Reported measurements

Researchers measured Si (Fd-3m, diamond, 298 K) and found that its unit cell is a = 5.428 Å.
Researchers measured Al4.66Si1.34O9.67 (mullite) and found that its unit cell is a = 7.55 Å, b = 7.688 Å.
Researchers measured Bi2O3 (α) and found that its unit cell is a = 5.848 Å, b = 8.166 Å, c = 7.51 Å.
Researchers measured B48P (rhombohedral) and found that its unit cell is a = 5.83 Å, c = 11.71 Å.
When Sm6MnGe2S14 (P63) is measured, the unit cell is a = 10.03 Å, c = 5.75 Å.
When AgF (fcc) is measured, the unit cell is a = 4.936 Å.
When CrO2 (P42/mnm, rutile) is measured, the unit cell is a = 4.419 Å, c = 2.915 Å.
Researchers measured CaTiSiO5 (titanite) and found that its unit cell is a = 7.069 Å, b = 8.722 Å, c = 6.566 Å.
When Pb6Bi2S9 (heyrovskyite) is measured, the unit cell is a = 13.71 Å, b = 31.21 Å, c = 4.13 Å.
When Zr185Sc28Y2O415 (t' (tetragonal), face-centred pseudo-cubic cell) is measured, the unit cell is a = 5.088 Å, c = 5.126 Å.
Researchers measured UGaIr (P-62m, Fe2P type) and found that its unit cell is c = 3.935 Å.
Researchers measured KO2 (tetragonal) and found that its unit cell is a = 5.711 Å, c = 6.764 Å.